Experiments find that Bi2Sr2CaCu2O8 (O2-annealed) has a unit cell of a = 5.408 Å, b = 5.413 Å, c = 30.81 Å.
Experiment gives Nb21S8 (I4/m, tetragonal) a unit cell of a = 16.794 Å, c = 3.359 Å.
Experiment gives SrTiO3 (Pm-3m, cubic perovskite) a unit cell of a = 3.897 Å.
Experiment gives CaPd2 (Fd-3m, C15 Cu2Mg type) a unit cell of a = 7.665 Å.
Experiments find that NbB2 (hexagonal) has a unit cell of a = 3.09 Å, c = 3.31 Å.
Experiments find that K6C60 (powder, bcc) has a unit cell of a = 11.38 Å.
Experiments find that Ni50Mn25Ga23Fe2 (Fm-3m, polycrystal, L2_1 austenite, as-spun fibre, nominal composition, 298 K) has a unit cell of a = 5.826 Å.
Experiment gives ZrSiTe (P4/nmm, PbFCl type) a unit cell of a = 3.69 Å, c = 9.56 Å.
Experiments find that Fe5C2 (Hägg carbide, monoclinic) has a unit cell of a = 11.563 Å, b = 4.573 Å, c = 5.058 Å.
Experiment gives PBr3 (orthorhombic, frozen solid) a unit cell of a = 8.014 Å, b = 10.026 Å, c = 6.444 Å.
Experiments find that In0.13Co4Sb12 (filled skutterudite, 295 K) has a unit cell of a = 9.052 Å.
Experiments find that Rb2LiYCl6 (Fm-3m, elpasolite (cubic K2NaAlF6 type)) has a unit cell of a = 10.344 Å.
Experiment gives NiTi (P3, R phase) a unit cell of a = 7.32 Å, c = 5.32 Å.
Experiment gives Na2Ta4O11 (R-3c, natrotantite) a unit cell of a = 6.209 Å, c = 36.609 Å.
Experiment gives CeFe2Si2 (I4/mmm, CeAl2Ga2 type) a unit cell of a = 3.991 Å, c = 9.881 Å.
Experiment gives NpAl3 (Pm-3m, Cu3Au type) a unit cell of a = 4.262 Å.
Experiments find that Sb (R-3m, A7, 78 K) has a unit cell of a = 4.301 Å, c = 11.232 Å.
Experiment gives AlN (P63mc, film, wurtzite, c-plane epitaxial film on sapphire, slight compressive strain) a unit cell of a = 3.11 Å.
Experiment gives HBr (Pa-3, cubic, 116 K) a unit cell of a = 5.8 Å.
Experiments find that Mn3.25Sn (P63/mmc, Ni3Sn type) has a unit cell of a = 5.67 Å.
Experiment gives CrSe (P63/mmc, NiAs type) a unit cell of a = 3.68 Å, c = 6.02 Å.
Experiments find that Sn2Pb5Bi4Se13 (monoclinic) has a unit cell of a = 14.001 Å, b = 4.234 Å, c = 23.471 Å.
Experiments find that In3Sn (tetragonally deformed L1_2) has a unit cell of a = 4.94 Å, c = 4.4 Å.
Experiment gives ZrO2 (monoclinic) a unit cell of b = 5.218 Å.
Experiments find that Cu10Bi12S23 (cuprobismutite) has a unit cell of a = 17.52 Å, b = 3.926 Å, c = 15.261 Å.
Experiments find that ZrZn2 (Fd-3m, MgCu2 type (C15)) has a unit cell of a = 7.394 Å.
Experiment gives FeSb (hexagonal) a unit cell of a = 4.06 Å.
Experiments find that LaMnO3 (orthorhombic, GdFeO3 type, Pnma setting, 0.02% Mn4+) has a unit cell of a = 5.72 Å, b = 7.699 Å, c = 5.54 Å.
Experiments find that Cs2(VO)(P2O7) has a unit cell of a = 13.28 Å, b = 7.247 Å, c = 9.518 Å.
Experiments find that LaNi2.9Ga2.1 (HoNi2.6Ga2.4 type) has a unit cell of a = 8.91 Å, c = 4.22 Å.
Experiment gives ZnSb2O6 (P42/mnm, trirutile) a unit cell of a = 4.664 Å, c = 9.263 Å.
Experiments find that Sm (α) has a unit cell of a = 3.62 Å, c = 26.25 Å.